According to lab measurements, Li (Fm-3m, A1 (fcc), formed under shear, for Li-Li, 77 K) has a bond length of 3.12 Å.

According to lab measurements, Fe2Si2O6 (P21/c, primitive clinopyroxene (clinoferrosilite), mean of 6, M2 site, for Fe-O) has a bond length of 2.224 Å.

According to lab measurements, S (P-1, cyclo-S14, triclinic, mean over the ring, for S-S, 173 K) has a bond length of 2.053 Å.

In the laboratory, BaSrFe4O8 (P-31m, trigonal, for Ba-O) shows a bond length of 2.9307 Å.

In the laboratory, TiO2 (P42/mnm, rutile, mean of six Ti-O distances, for Ti-O) shows a bond length of 1.96 Å.

In the laboratory, Au4Cl8 (terminal Au(III)-Cl, for Au-Cl) shows a bond length of 2.24 Å.

According to lab measurements, CeCo4B (P6/mmm, CeCo4B type, for Co-Co) has a bond length of 2.46 Å.

In the laboratory, Y2O3 (Ia-3, cubic C-type (bixbyite), S6 site, all six equal, for Y-O) shows a bond length of 2.288 Å.

In the laboratory, HoOBr (P4/nmm, PbFCl type, for Ho-O) shows a bond length of 2.326 Å.

According to lab measurements, Lu2SiO5 (C2/c, monoclinic, mean, 6-coordinate Lu(II) site, for Lu-O) has a bond length of 2.229 Å.

According to lab measurements, UBC (UBC type (oC12), for B-B) has a bond length of 1.87 Å.

In the laboratory, Si (amorphous, film, hydrogenated a-Si:H, 25 at% H, glow discharge at 300 K, for Si-Si) shows a bond length of 2.375 Å.

In the laboratory, DyCu2Si2 (I4/mmm, ThCr2Si2 type, for Cu-Si) shows a bond length of 2.357 Å.

According to lab measurements, ICl (α, intramolecular, second of two inequivalent molecules, for I-Cl) has a bond length of 2.37 Å.

In the laboratory, NaMnAs (P4/nmm, Cu2Sb type, for Mn-Mn) shows a bond length of 2.97 Å.

In the laboratory, Fe3C (Pnma, cementite, mean distance, FeI site, for Fe-C) shows a bond length of 2.04 Å.

According to lab measurements, CuWO3F2 (P21/m, for W-F) has a bond length of 2.09 Å.

According to lab measurements, Pa (tetragonal, for Pa-Pa, 298 K) has a bond length of 3.21 Å.

According to lab measurements, KIO2F2 (Pca21, for I-F) has a bond length of 1.99 Å.

In the laboratory, K3Hg(NO2)4(NO3) (second nitrite ligand, shorter bond, for Hg-O) shows a bond length of 2.394 Å.

In the laboratory, Y0.5Ho0.5C2 (powder, body-centred tetragonal, for C-C, 298 K) shows a bond length of 1.28 Å.

In the laboratory, PtP2 (Pa-3, pyrite type, for Pt-P, 298 K) shows a bond length of 2.401 Å.

In the laboratory, InAs (amorphous, formed by ion implantation, for In-As) shows a bond length of 2.626 Å.

According to lab measurements, HIO3 (α, I=O, second of two, for I-O) has a bond length of 1.82 Å.